Experiment gives TaBe11 (polycrystal, pressed, 99.1% dense, 1643 K) a Young's modulus of 76 GPa.
Experiment gives (Al0.7Cr0.3)2O3 (film, PVD coating on cemented carbide, as-deposited, coating-only value) a Young's modulus of 440 GPa.
Experiments find that Mo (polycrystal) has a Young's modulus of 311 GPa.
Experiment gives Ni (commercial-purity nickel grade Ni6) a Young's modulus of 198 GPa.
Experiments find that Al2O3 (ceramic, 99.8% alumina, sintered, not fully dense) has a Young's modulus of 345 GPa.
Experiment gives TiC (face centered cubic, 1273 K) a Young's modulus of 352 GPa.
Experiment gives YbAl3 (polycrystal, PECS sintered) a Young's modulus of 174 GPa.
Experiment gives Al (along [100], 298 K) a Young's modulus of 64 GPa.
Experiments find that Al2O3 (ceramic, 100% dense, 298 K) has a Young's modulus of 410 GPa.
Experiment gives CrN (film) a Young's modulus of 237 GPa.
Experiments find that Ti3AlC2 (312 MAX phase) has a Young's modulus of 297 GPa.
Experiments find that U (polycrystal, alpha, 533 K) has a Young's modulus of 165 GPa.
Experiments find that NaCl has a Young's modulus of 43 GPa.
Experiments find that Al2O3 (293 K) has a Young's modulus of 375 GPa.
Experiment gives Nb50Ni50 (amorphous, metallic glass) a Young's modulus of 141 GPa.
Experiments find that SiC (ceramic, hot-pressed with sintering aids, near fully dense) has a Young's modulus of 451 GPa.
Experiments find that Al2O3 (whisker, along c) has a Young's modulus of 462 GPa.
Experiments find that Pu (cast metal, 298 K) has a Young's modulus of 96 GPa.
Experiments find that Mo (293 K) has a Young's modulus of 320 GPa.
Experiment gives Pd (99.9% purity, 523 K) a Young's modulus of 121 GPa.
Experiment gives BaTiO3 (ceramic, poled ceramic, along poling axis) a Young's modulus of 106 GPa.
Experiments find that Al (Fm-3m, fcc) has a Young's modulus of 71 GPa.
Experiments find that BaTiO3 has a Young's modulus of 110 GPa.
Experiments find that TaBe12 (ceramic, 298 K) has a Young's modulus of 310 GPa.